Measured properties

formula, source, Vickers hardness [kgf/mm²]
"Ni (film, electroplated underplate, 1 N load, metallographic section)", lab-measured, 230
Ni0.782Fe0.218 (fcc), lab-measured, 110
Mo2C (close-packed hexagonal), lab-measured, 2000
"TiN (film, coating on cemented carbide, 298 K)", lab-measured, 2000
"FeO (wüstite, 298 K)", lab-measured, 460
Ho, lab-measured, 46
"Cu10Bi12S23 (C2/m, cuprobismutite, 100 g load)", lab-measured, 159
"Au0.267Ag0.573Pd0.160 (polycrystal, annealed, composition converted from wt%)", lab-measured, 125
Fe, lab-measured, 120
"W2B (tetragonal, microhardness)", lab-measured, 2420
"Mg (polycrystal, 98.5% purity, microwave sintered and extruded, 0.32% porosity)", lab-measured, 39
"HfC (fcc, HV0.05)", lab-measured, 2600